Reported measurements

- GaAs (deduced from nonstoichiometric AlAs/GaAs quantum wells, for Ga): vacancy migration energy (experimental) 1.8 eV
- MgO (cation vacancy, for Mg): vacancy migration energy (experimental) 2.28 eV
- W (single-vacancy assignment uncertain): vacancy migration energy (experimental) 1.93 eV
- W (bcc): vacancy migration energy (experimental) 1.5 eV
- Ni (Fm-3m, fcc, monovacancy): vacancy migration energy (experimental) 1.3 eV
- TlBr (Pm-3m, CsCl structure, for Tl): vacancy migration energy (experimental) 0.56 eV
- KCl (doped material, for K): vacancy migration energy (experimental) 0.74 eV
- Cd (hcp, in the basal plane): vacancy migration energy (experimental) 0.37 eV